Experiments find that CeNi8CoGe4 (approximate) has a Néel temperature of 1 K.

Experiments find that La2CuO4 (ceramic, orthorhombically distorted K2NiF4 type, approximate, from flat susceptibility maximum; annealed in flowing oxygen, trace superconductivity) has a Néel temperature of 210 K.

Experiments find that Er0.7Pr0.3 (polycrystal) has a Néel temperature of 38.2 K.

Experiment gives Na2Rb0.3Cs0.7C60 (polymer, approximate, onset of antiferromagnetic resonance, assignment tentative) a Néel temperature of 15 K.